Experimental results

formula	static permittivity (experimental)
Sr2TiO4 (ceramic, microwave frequency)	37
LiTaO3 (trigonal, along a, 298 K)	51
NaNO3 (polycrystal, solidified from the melt)	5.18
Al2O3 (film, approximate, thin dielectric film)	10
C (Fd-3m, diamond, 1-10 kHz)	5.7
CaZrO3 (ceramic, commercial dielectric ceramic grade, microwave, about 4 GHz)	31
S (along principal axis 2 (middle of three))	3.8
SrO (298 K)	14.5
SiO2 (amorphous, film, thermally grown oxide)	3.9
KH2PO4 (tetragonal, in the basal plane, 298 K)	43.2
Pb0.7Ca0.3TiO3 (film, perovskite, along polarisation direction)	270
Bi3.75La0.25Ti3O12 (at 1 MHz, polymeric precursor method)	104
SiC (hexagonal)	9.66
TbTi0.5W0.5O4 (ceramic, scheelite, microwave frequency)	19
SiO2 (quartz, static (infinite wavelength), along c)	4.46
Na2Mo2O7 (ceramic, microwave frequency, cold sintered, 93.7% dense)	13.4
NbO2 (low-temperature phase (distorted rutile), in the basal plane, 298 K)	28
(Ca0.4Sm0.4TiO3)0.7(Li0.5Nd0.5TiO3)0.3 (ceramic, perovskite, at microwave frequency)	99
GaAs (semi-insulating, microwave substrate)	13
AlN (typical value)	9
Mg0.7Zn0.3TiO3 (ceramic, microwave frequency, sintered at 1200 C)	19.8
MgCo2(VO4)2 (ceramic, microwave frequency, sintered at 900 C)	9.4
SrTiO3 (at 1 kHz)	349.04
LiNbO3 (along c)	28.1
Al0.85Sc0.15N (film, c-textured film, near 2 GHz, along c)	14.12
HoFeO3 (orthoferrite, at 597 GHz, along b, 300 K)	22.8
SrTiO3 (ceramic, perovskite)	270
TiO2 (film, 19 nm LPCVD film on Si, MOSFET gate dielectric)	30
Ca3Ba2Nb2TiO12 (ceramic, at 3.3 GHz)	66
Al2O3 (ceramic, at 1 MHz)	9.7
PbZr0.55Ti0.45O3 (ceramic, poled ceramic, along poling direction, 298 K)	500
H2O (ice, parallel-oriented crystals, from Curie-Weiss fit to data, in the basal plane, 273 K)	91.2